Measured properties

Mg0.475Cr0.4Fe0.65O2.05 (nominal composition 47.5MgO-20Cr2O3-32.5Fe2O3 mol%) was studied experimentally, and its Curie temperature equals 72 °C.

As measured, Co (approximate) is found to have a Curie temperature of 1115 °C.

As measured, SrFe12O19 (P63/mmc, magnetoplumbite) is found to have a Curie temperature of 460 °C.

MnP (measured on alloys with 17-34% P) was studied experimentally, and its Curie temperature equals 25 °C.

FeRh (Pm-3m, CsCl type, about 50 at.% Fe; ferromagnetic only above 60 C) was studied experimentally, and its Curie temperature equals 400 °C.

Ni0.958Mo0.042 was studied experimentally, and its Curie temperature equals 120 °C.

As measured, Fe (high purity) is found to have a Curie temperature of 770 °C.

CrO2 (tetragonal) was studied experimentally, and its Curie temperature equals 113.5 °C.

Fe5C2 (C2/c, powder, Hägg carbide, monoclinic) was studied experimentally, and its Curie temperature equals 248 °C.

Fe (bcc) was studied experimentally, and its Curie temperature equals 768 °C.

As measured, CuFe2O4 (spinel) is found to have a Curie temperature of 480 °C.

As measured, Mg1.1Fe1.8Ti0.1O4 (Fd-3m, polycrystal, spinel, slowly cooled from 1200 C) is found to have a Curie temperature of 285 °C.

Ni (fcc) was studied experimentally, and its Curie temperature equals 356 °C.

Mn0.536Zn0.437Fe2.027O4 (ceramic, spinel, from 51 Fe2O3, 27 MnO, 22 ZnO mole-%) was studied experimentally, and its Curie temperature equals 125 °C.

As measured, Fe0.562Ni0.438 is found to have a Curie temperature of 440 °C.

Ni0.8059Fe0.1694Mo0.0247 was studied experimentally, and its Curie temperature equals 460 °C.

As measured, BaFe12O19 (approximate value) is found to have a Curie temperature of 450 °C.

CrO2 (powder, tetragonal) was studied experimentally, and its Curie temperature equals 127 °C.

SrFe12O19 (magnetoplumbite) was studied experimentally, and its Curie temperature equals 453 °C.

Ba3Cu2Fe24O41 (Z-type hexaferrite) was studied experimentally, and its Curie temperature equals 440 °C.

Li0.5Fe1.25Cr1.25O4 was studied experimentally, and its Curie temperature equals 214 °C.

Ni0.963Si0.037 was studied experimentally, and its Curie temperature equals 234 °C.

Co (cubic) was studied experimentally, and its Curie temperature equals 1120 °C.

As measured, Ni0.93Co0.02Mn0.05Fe1.95O4 (slightly oxygen-deficient (O4-δ)) is found to have a Curie temperature of 560 °C.

PtFe (P4/mmm, film, CuAu(I) type, extrapolated, ordered (001) film) was studied experimentally, and its Curie temperature equals 430 °C.

As measured, Ni (fcc) is found to have a Curie temperature of 357 °C.

As measured, Ni49.2Mn29.6Ga21.9 is found to have a Curie temperature of 93 °C.

Er (hcp) was studied experimentally, and its Curie temperature equals -253 °C.

As measured, Fe0.8803Si0.1197 (bcc) is found to have a Curie temperature of 701.6 °C.

Sm2Fe17N3 was studied experimentally, and its Curie temperature equals 470 °C.

As measured, Fe3O4 (inverse spinel) is found to have a Curie temperature of 585 °C.

As measured, Ca2CrWO6 (perovskite) is found to have a Curie temperature of -130 °C.